Reported measurements

ICl2AlCl4 (monoclinic, terminal Cl in anion, for Al-Cl) | experimental | bond length 2.1 Å